Sc (Debye fit near T/theta = 0.3, calorimetric) by measurement -> Debye temperature 360 K
Mg (from specific heat at half the Dulong-Petit value, calorimetric) by measurement -> Debye temperature 318 K
C36K (calorimetric) by measurement -> Debye temperature 385.2 K
C (Fd-3m, diamond, average over temperature range of specific-heat data, calorimetric) by measurement -> Debye temperature 1860 K
FeS2 (low-temperature limit, calorimetric) by measurement -> Debye temperature 637 K
Yb (β, at 0 K, calorimetric) by measurement -> Debye temperature 109 K
LaCl3 (from heat capacity at low temperature, calorimetric) by measurement -> Debye temperature 118.7 K
Mg2SiO4 (Pnma, forsterite, from slope of T^3 law plot, calorimetric) by measurement -> Debye temperature 773 K
Zr (measured at about half the Debye temperature) by measurement -> Debye temperature 291 K
MoC0.69 (Fm-3m, α, B1, computed per mole of metal atoms only, calorimetric) by measurement -> Debye temperature 620 K
KCl (value at 0 K, from heat capacity, calorimetric, 0 K) by measurement -> Debye temperature 235 K
Ba7.79Ga14.81Si31.40 (polycrystal, from framework atomic displacement parameters, diffraction) by measurement -> Debye temperature 317 K